Reported measurements

[experimental] Cu (enthalpy of atomisation at 298 K, 298 K): cohesive energy = 81.5 kcal/mol
[experimental] Zn (P63/mmc, A3, heat of sublimation at 298 K, 298 K): cohesive energy = 31.17 kcal/mol
[experimental] Ga (heat of vaporization to atoms): cohesive energy = 66 kcal/mol
[experimental] Pb (enthalpy of atomisation from the standard state at 298 K, 298 K): cohesive energy = 46.8 kcal/mol